Reported measurements

Co2TiGe (Fm-3m, L2_1) by measurement -> saturation moment per atom 0.445 μB
NiFeSb (F-43m, C1_b half-Heusler) by measurement -> saturation moment per atom 0.787 μB
Ni2MnGa (film, sum of element moments, 100 nm (110) film) by measurement -> saturation moment per atom 0.825 μB
(LiFe5O8)0.75(CdFe2O4)0.25 (spinel, 0 K) by measurement -> saturation moment per atom 0.491 μB
Ni (Fm-3m, fcc) by measurement -> saturation moment per atom 0.616 μB
CuCr2O4 (at 7400 Oe, 4.2 K) by measurement -> saturation moment per atom 0.1 μB
BaFe12O19 by measurement -> saturation moment per atom 0.613 μB
Co2FeAl (Fm-3m, Heusler L21) by measurement -> saturation moment per atom 1.3 μB
Ni (absolute saturation) by measurement -> saturation moment per atom 0.605 μB
Y3Fe4.6Ni0.4O11.6F0.4 (Ia-3d, garnet, 0 K) by measurement -> saturation moment per atom 0.29 μB
Co (lowest temperature) by measurement -> saturation moment per atom 1.6 μB
Co2Cr0.6Fe0.4Al (Fm-3m, polycrystal, L2_1, annealed 1100 K, 24 h) by measurement -> saturation moment per atom 0.825 μB